Experimental results

| compound | bulk modulus [GPa], lab-measured |
|---|---|
| SiO2 (α-quartz, isothermal, Voigt-Reuss-Hill average from single-crystal data) | 37.4 |
| Al0.1CoCrFeNi (polycrystal, fcc, cold-rolled 50%, textured, along sheet normal direction) | 184.64 |
| KAlSi3O8 (P-1, microcline) | 60 |
| LiInCr4O8 (ambient-pressure cubic phase (spinel), Murnaghan fit up to 10 GPa, B' fixed to 4, 298 K) | 186.7 |
| C60 (sc, orientationally ordered, 152 K) | 10.4 |
| Si (Fd-3m, diamond) | 94.8 |
| Fe3O4 (Fd-3m, magnetite, isothermal, K' assumed 4) | 186 |
| LiF (Fm-3m, NaCl type) | 66 |
| Na2S (Fm-3m, antifluorite) | 49.4 |
| Zn | 58 |
| B | 182 |
| MgSiO3 (perovskite, adiabatic, with pressure derivative 4, 300 K) | 262 |
| Mg2SiO4 (isothermal, 700 K) | 118.6 |
| CaFeSi2O6 (hedenbergite) | 120 |
| Fe (Im-3m, α) | 164 |
| Li | 13.62 |